NaPO3 (288 to 298 K) by measurement -> density 2.48 g/cm³
Cu6WSnS8 (kiddcreekite, cubic, X-ray density) by measurement -> density 4.934 g/cm³
Na2CaAl4Si10O28(H2O)20 (faujasite) by measurement -> density 1.92 g/cm³
Ir (given as specific gravity, 293 K) by measurement -> density 22.42 g/cm³
LaFe0.97Zn0.03O3 (Pnma, powder, orthorhombic perovskite, Pbnm) by measurement -> density 6.654 g/cm³
NpH3 (P-3c1, trigonal) by measurement -> density 9.64 g/cm³
Co2S3 (given as specific gravity) by measurement -> density 4.8 g/cm³
Nd2GeO5 by measurement -> density 6.55 g/cm³
Cd (from specific gravity, 293 K) by measurement -> density 8.6 g/cm³
SnB4O7 (Pmn21, β, calculated from X-ray cell) by measurement -> density 4.44 g/cm³
LiB(CN)4 (cubic, calculated from X-ray cell) by measurement -> density 1.228 g/cm³
FeAs (Pnma) by measurement -> density 7.83 g/cm³